Reported measurements

Measurements on (La0.8Sr0.2)0.95Fe0.8Ni0.2O3 (ceramic, apparent average in air, oxygen-nonstoichiometric, 293 to 1273 K) yield a linear thermal expansion coefficient of 10 10⁻⁶/K.

By experiment, one obtains for Pb (99+% purity, 293 K) a linear thermal expansion coefficient of 29 10⁻⁶/K.

Measurements on BeO (along c, 301 to 747 K) yield a linear thermal expansion coefficient of 6.7 10⁻⁶/K.

By experiment, one obtains for NaCl (polycrystal, hot forged, 300 K) a linear thermal expansion coefficient of 40 10⁻⁶/K.

By experiment, one obtains for Ag3SbS3 (pyrargyrite, in the basal plane, 298 K) a linear thermal expansion coefficient of 21 10⁻⁶/K.

Measurements on PbS (100 K) yield a linear thermal expansion coefficient of 18 10⁻⁶/K.

By experiment, one obtains for Al2O3 (ceramic, at least 99% pure) a linear thermal expansion coefficient of 6.7 10⁻⁶/K.

By experiment, one obtains for Sn (body-centered tetragonal) a linear thermal expansion coefficient of 22 10⁻⁶/K.